Values from experiment

## Fe2O3 (powder, γ, single-domain recording particles)
Measured results
saturation magnetisation: 0.5 T

## Fe0.717Al0.283
Measured results
saturation magnetisation: 0.8 T

## Fe (Im-3m, bcc, 300 K)
Measured results
saturation magnetisation: 2.18 T

## La0.6Sm0.3Lu2.1Ga0.9Fe4.1O12 (Ia-3d, film, garnet)
Measured results
saturation magnetisation: 0.051 T

## Fe80P14B6 (amorphous, 298 K)
Measured results
saturation magnetisation: 1.36 T

## Mn0.8Mg0.2Fe2O4 (ceramic, sintered, density 4.58 g/cm3)
Measured results
saturation magnetisation: 0.436 T

## Co (P63/mmc, hcp, extrapolated to 0 K, 0 K)
Measured results
saturation magnetisation: 1.82 T

## CuFe2O4 (spinel, 0 K)
Measured results
saturation magnetisation: 0.2 T

## Fe81.8Ga9.5Ge8.7 (slow cooled from 1000 C)
Measured results
saturation magnetisation: 1.57 T

## Fe0.51Ni0.49 (50 wt% Ni)
Measured results
saturation magnetisation: 1.6 T

## CoFe2O4 (Fd-3m, spinel, 300 K)
Measured results
saturation magnetisation: 0.5 T

## Fe (99.95% purity, saturation flux density)
Measured results
saturation magnetisation: 2.14 T